- MgO (800 K): pressure derivative of the bulk modulus (lab-measured) 3.743
- NH4I (6-coordinated): pressure derivative of the bulk modulus (lab-measured) 4.2
- MgO (Fm-3m, rock salt, adiabatic modulus, 300 K): pressure derivative of the bulk modulus (lab-measured) 3.85
- TiO2 (I41/amd, anatase, 298 K): pressure derivative of the bulk modulus (lab-measured) 5
- KF (Fm-3m, rock salt, adiabatic modulus, 298 K): pressure derivative of the bulk modulus (lab-measured) 5.02
- PbBi2S4 (galenobismutite): pressure derivative of the bulk modulus (lab-measured) 6.3
- GaP (F-43m, zincblende): pressure derivative of the bulk modulus (lab-measured) 4.7
- Sr (isothermal): pressure derivative of the bulk modulus (lab-measured) 2.5
- La0.8Rh4P12 (Im-3, filled skutterudite, Murnaghan-Birch fit): pressure derivative of the bulk modulus (lab-measured) 7.9294
- BeO (P63mc, bromellite, adiabatic bulk modulus, isothermal pressure derivative): pressure derivative of the bulk modulus (lab-measured) 5.52
- FeO (wüstite, 298 K): pressure derivative of the bulk modulus (lab-measured) 3.4
- OsN2: pressure derivative of the bulk modulus (lab-measured) 4.67
- PbCl2: pressure derivative of the bulk modulus (lab-measured) 7.4
- SiO2 (stishovite): pressure derivative of the bulk modulus (lab-measured) 6
- NaCl (isothermal pressure derivative of adiabatic modulus, 298 K): pressure derivative of the bulk modulus (lab-measured) 5.28
- CsBr (powder, isothermal): pressure derivative of the bulk modulus (lab-measured) 5
- KI (Fm-3m, NaCl structure): pressure derivative of the bulk modulus (lab-measured) 5.56
- PbO2 (Fm-3m, CaF2 type): pressure derivative of the bulk modulus (lab-measured) 3.8
- CaO (Fm-3m, halite): pressure derivative of the bulk modulus (lab-measured) 5.23
- SnTe: pressure derivative of the bulk modulus (lab-measured) 5.7
- RbCl (Fm-3m, NaCl structure, isothermal, dB_T/dP, 298 K): pressure derivative of the bulk modulus (lab-measured) 5.62
- I: pressure derivative of the bulk modulus (lab-measured) 5.2
- Ga2O3 (β): pressure derivative of the bulk modulus (lab-measured) 4.3
- MgO (isothermal, 800 K): pressure derivative of the bulk modulus (lab-measured) 3.89
- MgS: pressure derivative of the bulk modulus (lab-measured) 3.7
- SiO2 (α): pressure derivative of the bulk modulus (lab-measured) 6.4
- CsI (Pm-3m, B2): pressure derivative of the bulk modulus (lab-measured) 6.9
- CaO (Fm-3m, rock salt, isothermal modulus, 298 K): pressure derivative of the bulk modulus (lab-measured) 4.84
- Xe (solid, 4 K): pressure derivative of the bulk modulus (lab-measured) 7.2
- Rb: pressure derivative of the bulk modulus (lab-measured) 3.62
- LiC60 (P63/mmc, powder, hcp dimer (Li@C60)2, endohedral Li, dimerised C60 cages, 298 K): pressure derivative of the bulk modulus (lab-measured) 11.4
- Yb4Bi3 (I-43d, polycrystal, anti-Th3P4 type, Murnaghan fit, 0-100 kbar, 298 K): pressure derivative of the bulk modulus (lab-measured) 7